Te (wavelength 0.8-3.5 cm, along c) | experimental | static permittivity 54
SiO2 (α-quartz, unclamped (constant stress), along a, 300 K) | experimental | static permittivity 4.52
CuSO4(H2O)5 (at 60 MHz, 290 to 295 K) | experimental | static permittivity 7.8
Ba0.75Bi8.32Ti7O27 (BiT-BBTi superlattice-structured layered perovskite, at 1 MHz, approximate, along a, 298 K) | experimental | static permittivity 1000
SiO2 (α-quartz, at about 10 MHz, constant stress, in the basal plane, 293 K) | experimental | static permittivity 4.52
MgWO4 (component eps11, 5-500 kHz, 298 K) | experimental | static permittivity 18
LiNbO3 (in the basal plane) | experimental | static permittivity 85.2
Bi24Fe2O39 (film, tetragonal, (201)-preferred orientation, sputtered, annealed at 450 C, on Pt) | experimental | static permittivity 113